Measured properties

Experiment gives Ca4.18Co0.82Nb2TiO12 (ceramic, at microwave frequency (about 4 GHz)) a static permittivity of 37.
Experiment gives SiO2 (amorphous, fused quartz, at 891 GHz, 298 K) a static permittivity of 3.73.
Experiment gives InP (cubic (-43m)) a static permittivity of 12.6.
Experiment gives SrZrO3 (at microwave frequency) a static permittivity of 30.
Experiment gives AgGaTe2 (I-42d, chalcopyrite, in the basal plane) a static permittivity of 15.
Experiments find that PbSO3 has a static permittivity of 17.9.
Experiments find that Zr3N4 (amorphous, film, grown by atomic layer deposition) has a static permittivity of 36.
Experiment gives PbZr0.45Ti0.55O3 (film, epitaxial sputtered film on Pt/MgO, along [001]) a static permittivity of 400.
Experiments find that SiO2 (quartz) has a static permittivity of 4.52.
Experiment gives InP (F-43m, zincblende, low frequency) a static permittivity of 12.4.
Experiments find that Zr0.8Sn0.2TiO4 (ceramic, microwave frequency) has a static permittivity of 38.
Experiments find that S (orthorhombic, at about 100 MHz, along c) has a static permittivity of 4.6.
Experiments find that Gd2O3 (approximate) has a static permittivity of 12.
Experiments find that Bi2O3 has a static permittivity of 40.
Experiment gives TiTe3O8 (ceramic, at 5 GHz) a static permittivity of 50.
Experiments find that Ta2O5 (amorphous, film, anodic oxide film) has a static permittivity of 28.